| composition | Schottky barrier for electrons [eV], measured |
|---|---|
| GaN (n-type, with Au) | 0.88 |
| GaAs (n-type, highest reported value, with In, 300 K) | 0.83 |
| ZnSe (n-type, with Au, 300 K) | 1.36 |
| ZnO (with Pt) | 0.701 |
| Si (n-type, highest reported value, with Pd2Si) | 0.75 |
| Si ((100) face, n-type, with Ti) | 0.51 |
| CdS (n-type; average where reported values spread, with Ag, 300 K) | 0.56 |
| InP ((110) face, UHV-cleaved, without H2S exposure, with Au) | 0.5 |
| ZnO ((11-20) face, oxygen plasma treated, with Ag) | 0.84 |
| GaAs ((100) face, n-type, CE surface, with Al, 300 K) | 0.71 |
| CdS (n-type, chemically prepared surface, with Cu, 300 K) | 0.5 |
| EuSe (film, approximate, zero magnetic field, free-electron mass assumed, low temperature, with Al) | 0.5 |
| SiO2 (amorphous, typical value, with Au) | 4.1 |
| GaAs (vacuum cleaved, with Be, 300 K) | 0.82 |
| SiO2 (amorphous, film, with Al) | 3.2 |
| GaAs (n-type, with W) | 0.78 |
| GaAs (n-type, HCl:H2O cleaned, as-deposited contact, with Cr) | 0.73 |
| SiC (P63mc, 6H, n-type, primary barrier, after 800 C anneal, with Ni) | 1.232 |
| Si ((100) face, n-type Si, polycrystalline metal, with IrSi) | 0.95 |
| GaAs ((110) face, n-type, clean UHV-cleaved surface, unannealed, with Al, C-V) | 0.87 |
| GaN ((0001) face, laterally homogeneous, image-force corrected, with Au) | 1.15 |
| SiC (P63mc, film, (0001) face, 4H, n-type, as deposited, with Ti) | 1.27 |
| GaN (film, with Ni) | 0.95 |
| Si ((111) face, n-type, Au sputter-deposited at 7e-3 mbar, after annealing at 150 C, with Au) | 0.76 |
| GaP (n-type; average where reported values spread, with Mg, 300 K) | 1.04 |
| GaN (n-type, ion sputtered and annealed, with Mg) | 0.77 |
| Si ((111) face, clean cleaved surface, with Pt) | 0.71 |
| ZnS (with Au, 300 K) | 2 |
| SiC (P63mc, (0001) face, 4H, n-type, as-deposited, ideality 1.05, with TiW) | 1.22 |
| GaAs ((100) face, n-type, 21 A Se interlayer, with Al) | 0.39 |
| Ga2O3 (β, Ni/Au contact, ideality factor 1.28, with Ni, 373 K) | 0.94 |
| SrTiO3 (Nb-doped n-type; contact is 13 uc (La,Sr)MnO3 film, La:Sr ratio not stated; local value, unbiased interface, 300 K) | 0.87 |